Experimental results

Task: give the experimental result for SiC (essentially the same for all polytypes).
Answer: density 3.217 g/cm³

Q: What density has been measured for B (β)?
A: 2.35 g/cm³.

Task: give the experimental result for MgO (Irtran 5).
Answer: density 3.58 g/cm³

Task: give the experimental result for MnS (Manganblende).
Answer: density 3.99 g/cm³